Values from experiment

When Bi2Mo3O12 (powder, ordered defect scheelite, Mo(1)-O(2) bond, for Mo-O) is measured, the bond length is 1.8 Å.

Researchers measured PtP2 (Pa-3, pyrite type, for Pt-P) and found that its bond length is 2.38 Å.

Researchers measured Te (α, for Te-Te) and found that its bond length is 2.834 Å.

Researchers measured Co2SiO4 (Pnma, olivine, M1 site, mean of six, for Co-O) and found that its bond length is 2.119 Å.

Researchers measured Zn2Mo3O8 (hexagonal, for Mo-Mo) and found that its bond length is 2.53 Å.

Researchers measured Ba3Al3P5 (R-3c, Ba1-P3 bond, longer of two, for Ba-P) and found that its bond length is 3.436 Å.

Researchers measured Tm2O3 (Mn2O3 type, for Tm-O) and found that its bond length is 2.25 Å.

Researchers measured NiF2 (P42/mnm, rutile, for Ni-F) and found that its bond length is 1.982 Å.

When Ag3AsS3 (proustite, longer of two short Ag-S bonds, for Ag-S) is measured, the bond length is 2.45 Å.

When CuCl2 (for Cu-Cl) is measured, the bond length is 2.3 Å.

Researchers measured SiO2 (amorphous, fused quartz, mean value, for Si-O) and found that its bond length is 1.62 Å.

When Na2MoO4 (Fd-3m, powder, α, for Mo-O) is measured, the bond length is 1.7716 Å.

When Na3AsO3S(H2O)7 (for As-O) is measured, the bond length is 1.67 Å.

Researchers measured Ti2.5Sb (P42/mmc, tetragonal, Ti2Bi type, for Ti-Sb) and found that its bond length is 2.92 Å.

Researchers measured NaTbO2 (I41/amd, α-LiFeO2 type, shorter of two distances, for Tb-O) and found that its bond length is 2.3 Å.

Researchers measured AlTh2 (I4/mcm, CuAl2 type (C16), for Th-Th) and found that its bond length is 3.49 Å.